BaO by measurement -> linear thermal expansion coefficient 12.8 10⁻⁶/K
Ag (300 K) by measurement -> linear thermal expansion coefficient 18.73 10⁻⁶/K
SiC (3C) by measurement -> linear thermal expansion coefficient 4.7 10⁻⁶/K
U (β, along a, 293 to 973 K) by measurement -> linear thermal expansion coefficient 23 10⁻⁶/K
BeO (ceramic, 100% BeO ceramic, 298 to 973 K) by measurement -> linear thermal expansion coefficient 7.6 10⁻⁶/K
Al2O3 (R-3c, sapphire, 298 to 973 K) by measurement -> linear thermal expansion coefficient 8.5 10⁻⁶/K
Er (polycrystal, recommended values, 293 K) by measurement -> linear thermal expansion coefficient 9.4 10⁻⁶/K
Pr (600 K) by measurement -> linear thermal expansion coefficient 5.8 10⁻⁶/K
Cu (800 K) by measurement -> linear thermal expansion coefficient 20.51 10⁻⁶/K
Kr (solid, 20 K) by measurement -> linear thermal expansion coefficient 157 10⁻⁶/K
Al2O3 (ceramic, approximate, composite matrix) by measurement -> linear thermal expansion coefficient 7 10⁻⁶/K
V (polycrystal, annealed) by measurement -> linear thermal expansion coefficient 7.74 10⁻⁶/K
GaN (P63mc, wurtzite, along c, 700 K) by measurement -> linear thermal expansion coefficient 4.05 10⁻⁶/K
Ag3SbS3 (pyrargyrite, in the basal plane, 313 K) by measurement -> linear thermal expansion coefficient 20.1 10⁻⁶/K
VAl11 by measurement -> linear thermal expansion coefficient 18 10⁻⁶/K
Si3N4 (ceramic, commercial hot-pressed ceramic) by measurement -> linear thermal expansion coefficient 2.9 10⁻⁶/K
SrTiO3 (mean over a temperature range) by measurement -> linear thermal expansion coefficient 9.4 10⁻⁶/K
(La0.75Sr0.25)0.95Cr0.5Mn0.5O3 (mean, in air, oxygen-nonstoichiometric, 1223 to 1523 K) by measurement -> linear thermal expansion coefficient 14.1 10⁻⁶/K
HgS (trigonal, along c, 293 to 473 K) by measurement -> linear thermal expansion coefficient 18.8 10⁻⁶/K
Ti (commercially pure) by measurement -> linear thermal expansion coefficient 8.82 10⁻⁶/K
ZrO2 (ceramic, typical engineering ceramic, 293 to 673 K) by measurement -> linear thermal expansion coefficient 10.2 10⁻⁶/K
Cu (301 K) by measurement -> linear thermal expansion coefficient 16.07 10⁻⁶/K
Si4Al2O2N6 (ceramic, β) by measurement -> linear thermal expansion coefficient 4.1 10⁻⁶/K
(ZrO2)0.88(Y2O3)0.12 (polycrystal, cubic, 298 to 1773 K) by measurement -> linear thermal expansion coefficient 11.1 10⁻⁶/K